Values from experiment

Experiments find that K2S2O6 (trigonal) has a refractive index of 1.455.

Experiment gives AgGaSe2 (I-42d, at 2000 nm, in the basal plane) a refractive index of 2.6376.

Experiments find that Ca2Al2.19Fe0.81Si3O12(OH) (at 589 nm, epidote, middle principal value) has a refractive index of 1.7593.

Experiments find that BiF3 (at 589 nm) has a refractive index of 1.74.

Experiment gives Na2B4O7(H2O)10 (borax, single listed value) a refractive index of 1.4694.

Experiment gives CaCO3 (at 2000 nm, hexagonal, in the basal plane, 298 K) a refractive index of 1.6249.

Experiment gives K0.8Na0.2Ba2Nb5O15 (at 633 nm, tetragonal tungsten bronze, in the basal plane, 298 K) a refractive index of 2.315.

Experiment gives Au (at 1064 nm) a refractive index of 0.118.

Experiments find that HgSe (at 589 nm) has a refractive index of 3.46.

Experiment gives C (Fd-3m, diamond, transparent region) a refractive index of 2.4.

Experiments find that ZrSiO4 (at 589 nm, zircon, white or blue gem, along c) has a refractive index of 1.984.

Experiment gives Mg2.92Mn1.75Zn2.33(SO4)(OH)12(H2O)4 (at 589 nm, δ-mooreite, least principal value) a refractive index of 1.57.

Experiment gives NaAl(SO4)2(H2O)6 (P21/c, at 589 nm, tamarugite, greatest principal value) a refractive index of 1.497.

Experiment gives Pt (film, at 444 nm) a refractive index of 1.939.

Experiments find that Cu3(CO3)2(OH)2 (at 589 nm, azurite, anisotropic crystal) has a refractive index of 1.76.

Experiment gives PbMoO4 (along c) a refractive index of 2.26.